[measured] YbB4: density = 7.31 g/cm³
[measured] Ba(ClO3)2(H2O) (printed as specific gravity): density = 3.18 g/cm³
[measured] CrB (Cmcm, orthorhombic, Bf type, calculated from lattice constants): density = 6.11 g/cm³
[measured] Ca4MgH2(AsO4)4(H2O)4 (irhtemite): density = 3.09 g/cm³
[measured] CaBe0.75Si1.25 (P6/mmm, AlB2 type, directly measured density, not X-ray): density = 2.29 g/cm³
[measured] SmH2 (Fm-3m, fluorite): density = 6.52 g/cm³
[measured] Fe2(PO4)(SO4)(OH)(H2O)5 (diadochite (destinezite)): density = 2.33 g/cm³
[measured] B2O3 (amorphous, vitreous, quenched glass, 295 K): density = 1.81 g/cm³
[measured] Bi2Te2.7Se0.3 (theoretical full density): density = 7.73 g/cm³
[measured] SrBi2Ta2O9: density = 8.801 g/cm³
[measured] K4P4O12(H2O)2 (amorphous, 287.65 K): density = 2.264 g/cm³
[measured] HgS (cinnabar, specific gravity): density = 8.1 g/cm³
[measured] TaS2: density = 6.9 g/cm³
[measured] FeS2 (Pa-3, pyrite): density = 4.99 g/cm³
[measured] V2O3 (R-3c, corundum, 295.15 K): density = 4.843 g/cm³
[measured] Cr3C2 (orthorhombic, theoretical density): density = 6.68 g/cm³
[measured] NaK3(SO4)2 (aphthitalite): density = 2.697 g/cm³
[measured] Au (specific gravity of mineral, rounded): density = 19.3 g/cm³
[measured] BiBr3: density = 5.594 g/cm³
[measured] Ni (initial density of shock-wave samples): density = 8.86 g/cm³
[measured] Pb4(SO4)(CO3)2(OH)2 (leadhillite, from specific gravity): density = 6.55 g/cm³
[measured] Ca2B5O8(OH)2Cl (P1, parahilgardite): density = 2.71 g/cm³
[measured] Re (at STP): density = 21.1 g/cm³
[measured] I (orthorhombic, 293 K): density = 4.95 g/cm³